Reported measurements

## PdBi2 (C2/m, at 640 nm, froodite, R1, lower of two polarisations, natural mineral)
Measured results
reflectance: 58 %

## SiC (at 10000 nm)
Measured results
reflectance: 7 %

## MnAl2O4 (at 589 nm, galaxite)
Measured results
reflectance: 9.9 %

## NaCl (at 420 nm)
Measured results
reflectance: 4.8 %